Experimental results

[experimental] GeSe5 (amorphous): microindentation hardness = 113 kgf/mm²
[experimental] V3N (load 50 g): microindentation hardness = 1900 kgf/mm²
[experimental] Cr (film, electrodeposited from Cr(III) bath): microindentation hardness = 1000 kgf/mm²
[experimental] Rh2Be17: microindentation hardness = 1200 kgf/mm²